As measured, Zr (hexagonal, 298 K) is found to have an elastic constant C12 of 72 GPa.